{"formula": "GaSb (with AlSb, GaSb's edge is higher)", "source": "experimental", "size of the valence band offset [eV]": 0.4}
{"formula": "CuInSe2 (chalcopyrite, with ZnSe)", "source": "experimental", "size of the valence band offset [eV]": 0.7}